Table 4. Bandgap of some solids
Material	$E_g$ (eV)
Gd₃Al₅O₁₂	5.87
Al₂Te₃	2.5